Laboratory data

Measurements on ZnO (bulk, three equivalent off-axis bonds, for Zn-O) yield a bond length of 1.9761 Å.
By experiment, one obtains for Mn11Si19 (P-4n2, shortest of several inequivalent distances, for Mn-Si) a bond length of 2.27 Å.
Measurements on La (hexagonal, for La-La, 298 K) yield a bond length of 3.8 Å.
By experiment, one obtains for H2Ta6Cl18(H2O)6 (average M-M distance within the M6 cluster, for Ta-Ta) a bond length of 2.962 Å.
Measurements on IrHo3I3 (P21/m, for Ir-Ir, 293 K) yield a bond length of 3.13 Å.
By experiment, one obtains for CaCO3 (R-3c, calcite, uncorrected for thermal motion, for C-O, 300 K) a bond length of 1.283 Å.
Measurements on LiPd2Tl (I4/mmm, ternary variant of Al3Ti type, for Pd-Li) yield a bond length of 2.763 Å.
By experiment, one obtains for Tl2Mn2O7 (Fd-3m, pyrochlore, 6 equal bonds, for Mn-O) a bond length of 1.9 Å.